Experimental results

According to lab measurements, La (P63/mmc, dhcp, along c) has a unit cell of c = 12.17 Å.
According to lab measurements, Na8(NO3)2(H2O)4Al6Si6O24 (cancrinite type) has a unit cell of a = 12.68 Å, c = 5.18 Å.
In the laboratory, Fe(H2AsO4)3(H2O)5 (kaatialaite) shows a unit cell of a = 15.36 Å, b = 19.84 Å, c = 4.74 Å.
According to lab measurements, Ti (P63/mmc, α, 298 K) has a unit cell of a = 2.95 Å, c = 4.68 Å.